Measured properties

Ti2Rh6B (Fm-3m, 298 K) by measurement -> unit cell a = 7.819 Å